According to lab measurements, Mg1.84Fe0.16SiO4 (olivine, 298 K) has an elastic constant C13 of 76 GPa.

In the laboratory, Fe2SiO4 (fayalite (olivine), 298 K) shows an elastic constant C13 of 92 GPa.

In the laboratory, BeO (P63mc, wurtzite, adiabatic, 298 K) shows an elastic constant C13 of 88 GPa.

According to lab measurements, Si (sample axes, axes 1 and 2 not cube axes) has an elastic constant C13 of 67 GPa.

According to lab measurements, Ba2NaNb5O15 (orthorhombic 2mm) has an elastic constant C13 of 50 GPa.

According to lab measurements, Mg has an elastic constant C13 of 21 GPa.

In the laboratory, Sc (P63/mmc, α, hexagonal close-packed, adiabatic, 293 K) shows an elastic constant C13 of 29 GPa.

According to lab measurements, Co2SiO4 (700 K) has an elastic constant C13 of 100 GPa.

According to lab measurements, CaCO3 (R-3c, calcite, 300 K) has an elastic constant C13 of 55 GPa.

According to lab measurements, Te (trigonal, constant electric field) has an elastic constant C13 of 25 GPa.

In the laboratory, SiO2 (β-SiO2 (hexagonal), 873 K) shows an elastic constant C13 of 33 GPa.

In the laboratory, ZrSiO4 (I41/amd, zircon) shows an elastic constant C13 of 150 GPa.

According to lab measurements, Cd (P63/mmc, hcp) has an elastic constant C13 of 41 GPa.

According to lab measurements, MgSiO3 (enstatite (orthorhombic pyroxene), 298 K) has an elastic constant C13 of 54 GPa.

In the laboratory, Tb (hexagonal, 298 K) shows an elastic constant C13 of 22 GPa.

According to lab measurements, Fe2SiO4 (400 K) has an elastic constant C13 of 98 GPa.